CuCl2(H2O)2 (Pmna, at 589 nm, C45, least principal value) was studied experimentally, and its refractive index equals 1.6.
K0.778Na0.222AlSi3O8 (at 589 nm, sanidine, least principal value) was studied experimentally, and its refractive index equals 1.5.
CaF2 (Fm-3m, at 1813.07 nm, fluorite, synthetic crystal, 297 K) was studied experimentally, and its refractive index equals 1.4.
As measured, NH4Eu(SO4)2 (at 589 nm, greatest principal value) is found to have a refractive index of 1.6.
NH4Ce(SO4)2(H2O)4 (n_x of biaxial crystal, least principal value) was studied experimentally, and its refractive index equals 1.5.
Fe2(CO3)(OH)2 (P21/c, at 589 nm, chukanovite, middle principal value) was studied experimentally, and its refractive index equals 1.8.
As measured, K2CrO4 (at 486 nm, orthorhombic, middle principal value) is found to have a refractive index of 1.8.
Si (at photon energy near the band gap, 298 K) was studied experimentally, and its refractive index equals 3.6.
As measured, LiNbO3 (at 193 nm, 298 K) is found to have a refractive index of 1.9.
BaCO3 (Pnma, at 589 nm, witherite, least principal value) was studied experimentally, and its refractive index equals 1.5.
BaBr2(H2O)2 (at 589 nm, greatest principal value, 298 K) was studied experimentally, and its refractive index equals 1.7.
As measured, ZrSiO4 (zircon, red light, in the basal plane) is found to have a refractive index of 1.9.
Mg3(PO4)2(H2O)8 (at 589 nm, bobierite, least principal value) was studied experimentally, and its refractive index equals 1.5.
SiO2 (at 589 nm, quartz, along c) was studied experimentally, and its refractive index equals 1.6.
As measured, Ge (approximate, infrared) is found to have a refractive index of 4.
As measured, CaCO3 (at 300 nm, hexagonal, along c, 298 K) is found to have a refractive index of 1.5.
Na(NH4)HPO4(H2O)4 (at 589 nm, stercorite, middle principal value, 298 K) was studied experimentally, and its refractive index equals 1.4.
As measured, Na0.2Ca0.8Al1.8Si2.2O8 (at 589 nm, plagioclase (bytownite), low-temperature, least principal value) is found to have a refractive index of 1.6.
CaCO3 (R-3c, at 226.5 nm, calcite, relative to air, in the basal plane, 288 K) was studied experimentally, and its refractive index equals 1.8.
As measured, CaCO3 (R-3c, at 643 nm, calcite, relative to air, in the basal plane) is found to have a refractive index of 1.7.
TiO2 (film, antireflection coating) was studied experimentally, and its refractive index equals 2.3.
Ag3AsS3 (at 589 nm, proustite, in the basal plane) was studied experimentally, and its refractive index equals 3.1.
As measured, CaWO4 (I41/a, at 656.3 nm, scheelite, along c) is found to have a refractive index of 1.9.
As measured, SrHPO4 (at 589 nm, orthorhombic, greatest principal value) is found to have a refractive index of 1.6.